{"formula": "Ni (for Pt, 1354 to 1481 K)", "source": "lab-measured", "activation energy of diffusion [kJ/mol]": 287}
{"formula": "Ti (β, high-temperature term of two-exponential fit, for Ni, 1200 to 1900 K)", "source": "lab-measured", "activation energy of diffusion [kJ/mol]": 252}
{"formula": "Sn (for Ni, along c, 298 to 373 K)", "source": "lab-measured", "activation energy of diffusion [kJ/mol]": 18}
{"formula": "Ni (polycrystal, for Ni, 1369 to 1668 K)", "source": "lab-measured", "activation energy of diffusion [kJ/mol]": 285}
{"formula": "NiAl (Pm-3m, B2, for Ni, 1050 to 1500 K)", "source": "lab-measured", "activation energy of diffusion [kJ/mol]": 290}
{"formula": "Ni (dilute, for Ni)", "source": "lab-measured", "activation energy of diffusion [kJ/mol]": 285}
{"formula": "Cu (for Zn)", "source": "lab-measured", "activation energy of diffusion [kJ/mol]": 190}
{"formula": "Ni (polycrystal, for Ce, 973 to 1370 K)", "source": "lab-measured", "activation energy of diffusion [kJ/mol]": 255}
{"formula": "Fe0.482Cr0.518 (for Fe, 1273 to 1473 K)", "source": "lab-measured", "activation energy of diffusion [kJ/mol]": 288}
{"formula": "CaAl2Si4O12(H2O)6 (chabazite, self-diffusion, for H2O)", "source": "lab-measured", "activation energy of diffusion [kJ/mol]": 36}
{"formula": "Sn (for Sb, along c, 466 to 499 K)", "source": "lab-measured", "activation energy of diffusion [kJ/mol]": 121}
{"formula": "Au (for Cu)", "source": "lab-measured", "activation energy of diffusion [kJ/mol]": 170}
{"formula": "Zr (P63/mmc, α, below 873 K, for Co, in the basal plane)", "source": "lab-measured", "activation energy of diffusion [kJ/mol]": 183}
{"formula": "Mo (lattice self-diffusion, for Mo)", "source": "lab-measured", "activation energy of diffusion [kJ/mol]": 438}
{"formula": "Nb (D/Nb = 0.048, for D)", "source": "lab-measured", "activation energy of diffusion [kJ/mol]": 12}
{"formula": "Cr (for Mo, 1373 to 1673 K)", "source": "lab-measured", "activation energy of diffusion [kJ/mol]": 243}